Values from experiment

- K1.24Lu3Nb6Cl15O6 (mean within Nb6 cluster, for Nb-Nb): bond length (lab-measured) 2.913 Å
- CuCo2S4 (Fd-3m, powder, carrollite, tetrahedral site, for Cu-S): bond length (lab-measured) 2.265 Å
- Mo65Ge35 (amorphous, for Ge-Ge, 298 K): bond length (lab-measured) 2.75 Å
- TlI (yellow, B33, shortest of seven Tl-I distances, for Tl-I): bond length (lab-measured) 3.36 Å
- Li2BeF4 (Be2SiO4 type, mean, for Be-F): bond length (lab-measured) 1.55 Å
- Zn3(VO4)2 (α, for V-O): bond length (lab-measured) 1.71 Å
- WAl4 (mC30, for W-Al): bond length (lab-measured) 2.53 Å
- Bi10(HfCl6)3 (average over the HfCl6 octahedron, for Hf-Cl): bond length (lab-measured) 2.446 Å
- Ag3P11 (Cm, monoclinic, mean, for Ag-P): bond length (lab-measured) 2.54 Å
- Cs4O (Pna21, mean, Cs coordinated by one O, for Cs-O): bond length (lab-measured) 2.7 Å
- TiO2 (P42/mnm, rutile, mean of six cation-oxygen distances in octahedral site, for Ti-O): bond length (lab-measured) 1.955 Å
- NiFe2O4 (Fd-3m, spinel, tetrahedral A site, mixed cation occupancy, for (Ni,Fe)-O): bond length (lab-measured) 1.892 Å
- Cr2F5 (C2/c, shortest bond in Cr(II) octahedra, for Cr-F): bond length (lab-measured) 1.955 Å
- KOsNCl4(H2O)2 (Cmc21, Cl(1) site, for Os-Cl): bond length (lab-measured) 2.35 Å
- Ho20Ru4I28 (P-43m, shortest of several Ho-Ru distances, for Ho-Ru, 293 K): bond length (lab-measured) 2.692 Å
- MgH2 (P42/mnm, α, rutile, equatorial H of the MgH6 octahedron, for Mg-H): bond length (lab-measured) 1.955 Å